Reported measurements

Researchers measured FeCO3 and found that its unit cell is a = 4.68 Å, c = 15.36 Å. Researchers measured PdCd (P4/mmm, L1_0) and found that its unit cell is a = 4.282 Å, c = 3.631 Å. When Cu(UO2)3(SeO3)3(OH)2(H2O)7 (marthozite) is measured, the unit cell is a = 16.4 Å, b = 17.2 Å, c = 6.98 Å. Researchers measured Cs3C60 (Fm-3m, powder, fcc, refined composition Cs2.942C60, 298 K) and found that its unit cell is a = 14.756 Å. Researchers measured Eu5Pb3 (I4/mcm, powder, W5Si3 type) and found that its unit cell is a = 13.184 Å, c = 6.214 Å. Researchers measured Cr2(NH3)9(H2O)(OH)Cl5(H2O)3 and found that its unit cell is a = 23.855 Å, b = 7.387 Å, c = 16.763 Å. Researchers measured ZrSiO4 (I41/amd, zircon, natural, 100 ppm U) and found that its unit cell is a = 6.612 Å, c = 5.994 Å. Researchers measured LuInAu (P-62m, powder, Fe2P type) and found that its unit cell is a = 7.635 Å, c = 3.82 Å. When ScN (Fm-3m, NaCl type, 298 K) is measured, the unit cell is a = 4.496 Å. Researchers measured RbAl(SO4)2(H2O)12 (alum) and found that its unit cell is a = 12.245 Å. Researchers measured AgDySe2 (tetragonal, AgYbS2 type) and found that its unit cell is a = 7.97 Å, c = 12.28 Å. Researchers measured HoCo12B6 (R-3m, polycrystal, SrNi12B6 type, doped with 0.5 wt% 57Fe) and found that its unit cell is a = 9.44 Å, c = 7.44 Å. When AlN (P63mc, film, wurtzite, epitaxial layer on SiC) is measured, the unit cell is a = 3.11 Å, c = 4.98 Å. Researchers measured Cu2HgGeS4 (orthorhombic, high-temperature modification) and found that its unit cell is c = 6.325 Å. Researchers measured LaCuMg (P-62m, ZrNiAl type) and found that its unit cell is a = 7.732 Å. Researchers measured Cu4Sn7S16 (trigonal) and found that its unit cell is c = 36.01 Å. Researchers measured CrAl7 (monoclinic) and found that its unit cell is a = 20.43 Å, b = 7.62 Å, c = 25.31 Å. When SbSI (ferroelectric, 274.45 K) is measured, the unit cell is a = 8.53 Å, b = 10.14 Å, c = 4.1 Å. Researchers measured Ta3N5 and found that its unit cell is a = 3.89 Å, b = 10.22 Å, c = 10.28 Å. When Ag5Pb14Sb21S48 (fizélyite, monoclinic) is measured, the unit cell is a = 19.277 Å, b = 13.235 Å, c = 8.723 Å. When InTe (TlSe type, tetragonal) is measured, the unit cell is a = 8.437 Å, c = 7.139 Å. Researchers measured MoTe2 (high-temperature monoclinic) and found that its unit cell is a = 6.33 Å, b = 3.469 Å, c = 13.86 Å. When CaAlSiN3 (orthorhombic) is measured, the unit cell is b = 5.644 Å. Researchers measured LiDyO2 (powder, monoclinic) and found that its unit cell is a = 6.21 Å, b = 6.17 Å, c = 6.3 Å.